Measured properties

Measurements on MnN (2p3/2, for Mn) yield a core-level binding energy of 641.5 eV. By experiment, one obtains for SiN1.5 (amorphous, film, Si 2p, relative to valence band maximum, not Fermi level, for Si) a core-level binding energy of 100.6 eV. By experiment, one obtains for Ho (4d, unsplit, for Ho) a core-level binding energy of 161 eV. Measurements on Cs2MoOBr5 (Mo 3d5/2, for Mo) yield a core-level binding energy of 231.4 eV. Measurements on Ti (film, Ti 2p3/2, metallic Ti in sputtered Ti-C coating, for Ti, 298 K) yield a core-level binding energy of 453.8 eV. By experiment, one obtains for Ho (4d5/2, for Ho) a core-level binding energy of 161 eV. Measurements on TiO2 (film, O 1s, native oxide on Ti6Al4V, C 1s at 285.0 eV, for O) yield a core-level binding energy of 530.4 eV. By experiment, one obtains for K (2s, for K) a core-level binding energy of 377 eV. By experiment, one obtains for Th0.9Pr0.1O2 (3d5/2, relative to vacuum level, for Pr) a core-level binding energy of 941.2 eV. Measurements on BiVO4 (film, 4f7/2, mixed monoclinic and tetragonal film, for Bi) yield a core-level binding energy of 158.3 eV. By experiment, one obtains for Os (N5, for Os) a core-level binding energy of 273 eV. Measurements on Yb (4s, for Yb) yield a core-level binding energy of 480.5 eV.